{"formula": "GaAs (purest material, drift, 300 K)", "source": "lab-measured", "hole mobility [cm²/(V s)]": 400}
{"formula": "SiC (P63mc, 1e+16 carriers per cm³, 4H, p-type, carriers is acceptor density, 300 K)", "source": "lab-measured", "hole mobility [cm²/(V s)]": 115}
{"formula": "Ge (intrinsic lattice mobility, 298 K)", "source": "lab-measured", "hole mobility [cm²/(V s)]": 1900}
{"formula": "Si (pure material, phonon-limited, 300 K)", "source": "lab-measured", "hole mobility [cm²/(V s)]": 450}
{"formula": "Cu2CoSn (film, 2.4e+23 carriers per cm³, Heusler, Hall, 298 K)", "source": "lab-measured", "hole mobility [cm²/(V s)]": 0.29}
{"formula": "InAs (intrinsic, 298 K)", "source": "lab-measured", "hole mobility [cm²/(V s)]": 460}
{"formula": "PbTe (Fm-3m, cubic)", "source": "lab-measured", "hole mobility [cm²/(V s)]": 840}
{"formula": "Sr0.9Na0.1CuSeF (film, 3.9e+21 carriers per cm³, p-type, PLD film deposited at 200 C, Hall)", "source": "lab-measured", "hole mobility [cm²/(V s)]": 0.052}
{"formula": "GaSb (film, 6e+16 carriers per cm³, undoped p-type epitaxial layer on GaAs, grown at 410 C, Hall, 298 K)", "source": "lab-measured", "hole mobility [cm²/(V s)]": 750}
{"formula": "InAs (film, nominally undoped p-type, MBE-grown, highest reported, 300 K)", "source": "lab-measured", "hole mobility [cm²/(V s)]": 670}
{"formula": "Mg3Sb2 (hexagonal, 300 K)", "source": "lab-measured", "hole mobility [cm²/(V s)]": 82}
{"formula": "Si (1e+16 carriers per cm³, p-type, acceptor doping 1e16 cm-3, 300 K)", "source": "lab-measured", "hole mobility [cm²/(V s)]": 420}
{"formula": "HgTe", "source": "lab-measured", "hole mobility [cm²/(V s)]": 300}
{"formula": "Al0.5Ga0.5N (film, 2.2e+17 carriers per cm³, wurtzite, p-type, Mg-doped, on AlN/sapphire template)", "source": "lab-measured", "hole mobility [cm²/(V s)]": 2.7}
{"formula": "CdSnAs2 (I-42d, chalcopyrite, 298 K)", "source": "lab-measured", "hole mobility [cm²/(V s)]": 250}
{"formula": "GaP (listed as (light) hole mobility, 298 K)", "source": "lab-measured", "hole mobility [cm²/(V s)]": 100}
{"formula": "S (orthorhombic, drift, 298 K)", "source": "lab-measured", "hole mobility [cm²/(V s)]": 5}
{"formula": "SiC (P63mc, 4.8e+15 carriers per cm³, 6H, p-type, Al-doped, Hall)", "source": "lab-measured", "hole mobility [cm²/(V s)]": 87}
{"formula": "GaAs (undoped, low field)", "source": "lab-measured", "hole mobility [cm²/(V s)]": 400}
{"formula": "Ag2Te (α, monoclinic)", "source": "lab-measured", "hole mobility [cm²/(V s)]": 1000}
{"formula": "GaN (F-43m, zincblende, p-type, acceptor concentration 1e13 cm-3, 300 K)", "source": "lab-measured", "hole mobility [cm²/(V s)]": 350}
{"formula": "Ga2O3 (1.7e+20 carriers per cm³, κ, orthorhombic, p-type, Si-doped, approximate value, Hall)", "source": "lab-measured", "hole mobility [cm²/(V s)]": 5.7}
{"formula": "CoSb3 (2.6e+17 carriers per cm³, skutterudite, 298 K)", "source": "lab-measured", "hole mobility [cm²/(V s)]": 2775}
{"formula": "ZnO (film, 1e+16 carriers per cm³, N-doped p-type, Hall, 298 K)", "source": "lab-measured", "hole mobility [cm²/(V s)]": 8}